composition	superconducting temperature (experimental) [K]
LaBaCaCu3O7	79